Reported measurements

K2CrO4 by measurement -> melting point 1250 K
BiI3 by measurement -> melting point 682 K
Cu3Pd by measurement -> melting point 1390 K
SO3 (β) by measurement -> melting point 306 K
NbC0.78 (Fm-3m, B1 (NaCl)) by measurement -> melting point 3890 K
Bi2Se3 (R-3m, tetradymite) by measurement -> melting point 979 K
Kr (solid, triple point) by measurement -> melting point 116 K
Tb (Im-3m, β, bcc) by measurement -> melting point 1630 K